Measured properties

Task: give the experimental result for TiN.
Answer: work function 4.7 eV

Q: What work function has been measured for Ni?
A: 4.74 eV.